Experiment gives Xe (solid, from electron ground-state energy V0 relative to vacuum, 40 K) an electron affinity of 0.46 eV. Experiments find that SiO2 (amorphous, film, approximate) has an electron affinity of 0.95 eV. Experiment gives ZnSe an electron affinity of 3.6 eV. Experiment gives NiO (given as conduction band level) an electron affinity of 1.8 eV. Experiments find that C (graphene, bilayer graphene, nominal value) has an electron affinity of 4.7 eV. Experiments find that Ne (solid, from V0 = gap minus photoemission threshold, 4 K) has an electron affinity of -1.3 eV. Experiment gives In2O3 (approximate value) an electron affinity of 5 eV. Experiments find that In0.53Ga0.47As (F-43m, zincblende) has an electron affinity of 4.5 eV. Experiment gives AlAs an electron affinity of 3.6 eV. Experiments find that TiO2 (P42/mnm, rutile, vacuum-reduced n-type, derived using Au work function 4.9 eV) has an electron affinity of 4 eV. Experiments find that GaAs (zincblende, 298 K) has an electron affinity of 4 eV. Experiment gives ZnO (from conduction band level) an electron affinity of 4.1 eV.